Values from experiment

Researchers measured Cs (extrapolated to atmospheric pressure) and found that its melting point is 29.7 °C.
When K2Cr2O7 is measured, the melting point is 400 °C.
When NiBi3 (incongruent) is measured, the melting point is 469 °C.
When PbI2 (hexagonal) is measured, the melting point is 402 °C.
When Ir0.2Pt0.8 (solidus) is measured, the melting point is 1815 °C.
When Ga2O3 (C2/m, β, approximate) is measured, the melting point is 1780 °C.
When PbAl2O4 (incongruent) is measured, the melting point is 980 °C.
Researchers measured CaAl2Si2O8 (anorthite) and found that its melting point is 1551 °C.
When CrAl7 (incongruent) is measured, the melting point is 790 °C.
Researchers measured I2 (rhombic) and found that its melting point is 113.7 °C.
Researchers measured CsF and found that its melting point is 699 °C.
When GaSb (F-43m, zincblende) is measured, the melting point is 706 °C.
Researchers measured NiCl2 (R-3m, CdCl2 type) and found that its melting point is 1009 °C.
Researchers measured Mo (Im-3m, bcc) and found that its melting point is 2625 °C.
When ZrI4 (triple point, vapour pressure above 1 atm) is measured, the melting point is 499 °C.
When PSFBr2 is measured, the melting point is -75 °C.